Measured properties

Researchers measured (Ba0.3Sr0.2La0.5)2(In0.7Fe0.3)2O5 (ceramic, cubic perovskite, oxide-ion part from fit of sigma*T; oxygen content 5+delta, for O, 973 to 1273 K) and found that its activation energy of ionic conduction is 86 kJ/mol.
When Li3.4Si0.4P0.6S4 (for Li) is measured, the activation energy of ionic conduction is 28 kJ/mol.
When Na4.1Sm0.5P0.4Si2.6O9 (ceramic, Na5YSi4O12 type (N5), grain contribution, glass-ceramic crystallized at 900 C, nominal composition, for Na, 298 to 623 K) is measured, the activation energy of ionic conduction is 17 kJ/mol.
When LiBr(H2O) (on heating, for Li) is measured, the activation energy of ionic conduction is 67 kJ/mol.